Experimental results

| compound | Curie temperature [K], measured |
|---|---|
| La0.8Ca0.2MnO3 (16O sample, oxygen-excess O3+y (cation vacancies)) | 206 |
| UMn2Si2 | 377 |
| La(Fe0.854Si0.146)13 | 219 |
| Co5Gd | 1040 |
| Fe1.67Ge (β) | 485 |
| Fe0.856Zn0.144 (Im-3m, polycrystal, bcc) | 957 |
| Mg5Fe3SbO12 (Fd-3m, polycrystal, spinel) | 325 |
| ErNi0.24Al1.76 | 27 |